{"formula": "Ag2S (α, argentite, cubic)", "source": "experimental", "melting point [°C]": 825}
{"formula": "CoGe2 (incongruent)", "source": "experimental", "melting point [°C]": 842}
{"formula": "PCl3", "source": "experimental", "melting point [°C]": -91}
{"formula": "MgAl2O4 (Fd-3m, spinel, congruent)", "source": "experimental", "melting point [°C]": 2135}
{"formula": "RbB(CN)4 (tetragonal)", "source": "experimental", "melting point [°C]": 430}
{"formula": "MgAl2O4 (Fd-3m)", "source": "experimental", "melting point [°C]": 2115}
{"formula": "Ho2O3", "source": "experimental", "melting point [°C]": 2370}
{"formula": "ThO2", "source": "experimental", "melting point [°C]": 3350}